Q: What bond length has been measured for Ba2S3 (I41md, within disulphide ion, for S-S)?
A: 2.32 Å.

Q: What bond length has been measured for Ba(AlO(OH)2)2 (Pbca, α, shortest of several Ba-O distances, for Ba-O)?
A: 2.78 Å.

Task: give the experimental result for Ge2Sb2Te5 (P-3m1, hexagonal layered, interlayer Te-Te distance across van der Waals gap, for Te-Te).
Answer: bond length 3.75 Å

Task: give the experimental result for HgO (Pnma, montroydite, shortest distance, for Hg-O).
Answer: bond length 2.004 Å

Q: What bond length has been measured for CoO (Fm-3m, NaCl type, nearest cation-cation distance, for Co-Co)?
A: 3.01 Å.

Q: What bond length has been measured for TaSe2 (CdX2 type, for Ta-Se)?
A: 2.59 Å.

Q: What bond length has been measured for CaNaAlSi2O7 (P-421m, melilite, shortest Si-O, to O(2), for Si-O)?
A: 1.577 Å.

Q: What bond length has been measured for Sc2O3 (for Sc-O)?
A: 2.15 Å.

Q: What bond length has been measured for CaSe (Fm-3m, rock-salt, for Ca-Se)?
A: 2.958 Å.

Q: What bond length has been measured for Cs2CuF6 (tetragonal, four shorter bonds of elongated CuF6 octahedron, for Cu-F)?
A: 1.75 Å.

Task: give the experimental result for CsTaN2 (Fd-3m, for Ta-N).
Answer: bond length 1.93 Å

Q: What bond length has been measured for Np(NpO2)2(SeO3)3 (Np(1) neptunyl bond, for Np-O)?
A: 1.861 Å.